Measured properties

compound, source, core-level binding energy [eV]
"MgCO3 (O 1s, for O)", experimental, 532.5
"Zr0.65Ti0.35O2 (film, 2p3/2, for Ti)", experimental, 457
"YBa2Cu3O7 (film, O 1s main line, approximate, oxygen content 7-δ, for O)", experimental, 529
"Si3N4 (powder, Si 2p, SiN4 component, powder calcined in air at 600 C, for Si)", experimental, 101.36